In the laboratory, CaSnO3 (orthorhombic perovskite) shows a unit cell of a = 5.518 Å, b = 7.884 Å, c = 5.664 Å.
In the laboratory, C24SbCl5 (stage 2 graphite intercalation compound, c-axis identity period (layer repeat)) shows a unit cell of c = 12.72 Å.
According to lab measurements, HoSBr (powder, FeOCl type) has a unit cell of a = 5.34 Å, b = 4.03 Å, c = 8.09 Å.
According to lab measurements, NdMnO2.97 (orthorhombic perovskite, quenched from 1200 C) has a unit cell of a = 5.414 Å, b = 5.811 Å, c = 7.558 Å.